Experimental results

| formula | thermal conductivity [W/(m K)], experimental |
|---|---|
| Be (173 K) | 382 |
| CaO (0% porosity, 373 K) | 15.5 |
| MoSi2 (tetragonal) | 49 |
| Cu (Fm-3m, fcc) | 402 |
| Mg | 169 |
| BeO (800 K) | 70 |
| La0.9Nd0.1Sc3(BO3)4 (10% Nd, 293 K) | 2.8 |
| Rb (Im-3m, bcc, solid at melting point, 312 K) | 58.1 |